Potassium hexatitanate (K2Ti6O13) is known to have a bandgap of about 3.5 eV.

The accepted value for the bandgap of Er2Ti2S2O5 is 1.94 eV.